Reported measurements

compound & method & refractive index \\
\hline
(CaO)3(Fe2O3)(CaSO4)3(H2O)31 (at 589 nm, in the basal plane) & experiment & 1.486 \\
Ca9(SiO4)4(OH)2 (at 589 nm, middle principal value) & experiment & 1.629 \\
ZnSe (at 4500 nm, cubic) & experiment & 2.431 \\
KNbO3 (at 532.1 nm, least principal value) & experiment & 2.2029 \\
SrSO4 (Pnma, at 589 nm, celestine, least principal value, 293 K) & experiment & 1.621 \\
Ti (at 633 nm) & experiment & 2.1532 \\
CaMnSi2O6 (C2/c, at 589 nm, johannsenite, greatest principal value) & experiment & 1.729 \\
H2O (P63/mmc, at 600 nm, ice Ih, 233 K) & experiment & 1.3106 \\
SiO2 (P42/mnm, at 589 nm, stishovite, mineral, anisotropic) & experiment & 1.8 \\
NH4Rh(SO4)2(H2O)12 (at 589 nm) & experiment & 1.5103 \\
Al (at 1240 nm) & experiment & 1.21 \\
K2Cu3O(SO4)3 (at 589 nm, least principal value) & experiment & 1.577 \\